Measured properties

Task: give the experimental result for Ge (along [011], 300 K).
Answer: Young's modulus 137.1 GPa

Q: What Young's modulus has been measured for K0.5Na0.5NbO3 (ceramic, poled ceramic, constant field, 298 K)?
A: 102 GPa.

Q: What Young's modulus has been measured for TiB2 (fiber, along fiber axis)?
A: 510 GPa.

Q: What Young's modulus has been measured for B4C (reinforcement particles)?
A: 448 GPa.

Q: What Young's modulus has been measured for Al2O3 (ceramic, 0 to 5% porosity, 294 K)?
A: 365 GPa.

Q: What Young's modulus has been measured for Ho (hexagonal close-packed)?
A: 67.1 GPa.

Q: What Young's modulus has been measured for Si3N4 (ceramic, β)?
A: 300 GPa.

Task: give the experimental result for Au (fcc, 298 K).
Answer: Young's modulus 76.12 GPa

Task: give the experimental result for SiC (primarily alpha).
Answer: Young's modulus 475 GPa

Task: give the experimental result for Zr0.8Y0.4O2.2 (cubic, dynamic modulus, along [101], 298 K).
Answer: Young's modulus 215 GPa

Q: What Young's modulus has been measured for Mg (P63/mmc, polycrystal, hcp, sand cast)?
A: 44.13 GPa.

Task: give the experimental result for BAs (F-43m, zincblende, averaged).
Answer: Young's modulus 326 GPa